Reported measurements

| formula | static permittivity, experimental |
|---|---|
| Sr(Al0.5Ta0.5)O3 (cubic perovskite, approximate) | 12 |
| K0.45Sr0.55La0.06Nb1.73O5.19 (tetragonal tungsten bronze, nominal melt composition, along c, 298 K) | 1650 |
| CdTe (77 K) | 9.65 |
| SiO2 (tensor component 11, at 94 GHz, in the basal plane, 298 K) | 4.42 |
| CeO2 (ceramic, doped with 1 mol% CaO, at 5.48 GHz) | 24 |
| BaTiO3 (tetragonal, along polar axis, 300 K) | 150 |
| Ba0.9Pb0.1TiO3 (ceramic) | 500 |
| SiO2 (quartz, ST-cut, X-propagating SAW substrate) | 4.5 |
| Eu2BaCuO5 (ceramic, microwave frequency) | 17.1 |
| I (orthorhombic, 296 K) | 10.3 |
| In2S3 (β, n-type, 300 K) | 13.5 |
| KNbO3 (perovskite, 298 K) | 700 |
| Pb(Zr0.52Ti0.48)0.976Nb0.024O3 | 1178 |
| BaTiO3 (single-domain, perpendicular to polar direction, in the basal plane, 293 K) | 4770 |
| Ba2NaNb5O15 (unclamped, along a) | 238 |
| Al2O3 (ceramic, at 1 MHz, typical substrate value) | 8.8 |
| Al2O3 (film, ALD gate film on Si, interface layer separated out, 1000 C rapid anneal) | 11 |
| Ba3MgTa2O9 (ceramic, microwave frequency) | 24.2 |
| BaF2 (Fm-3m, fluorite, at 1 MHz) | 7.33 |
| Si3N4 (amorphous, film, at 10-100 MHz) | 7.4 |
| BaZr0.25Ti0.75O3 (film, perovskite, textured 0.4 um film on (100) LaAlO3, zero field, at 7.9 GHz, 293 K) | 413 |
| MgSiO3 (ceramic, at 1 MHz, weak field, 298 K) | 5.6 |
| Al2O3 (alumina substrate material, at 60 Hz and 1 MHz) | 8.5 |
| MgO (Fm-3m, periclase, at 10^2-10^8 Hz) | 9.65 |
| BaBi0.45(CoTi)1.2Fe9.15O19 (ceramic, M-type hexaferrite, at 10 MHz, sintered at 900 C, 298 K) | 21.24 |
| BaTiO3 (tetragonal, constant stress, in the basal plane) | 3000 |
| Si (low-frequency limit of optical data, 300 K) | 11.66 |
| HfO2 (film, grown by metal-organic decomposition, 298 K) | 21 |
| BaTiO3 (perovskite, approximate, ferroelectric, nonporous) | 3000 |
| NdAlO3 (rhombohedral, microwave frequencies) | 22.5 |
| La5GaTi3O15 (ceramic, at 3.09 GHz) | 35.01 |
| Na0.5K0.5NbO3 (film, approximate, 1 kHz to 1 MHz, c-axis oriented film on quartz) | 200 |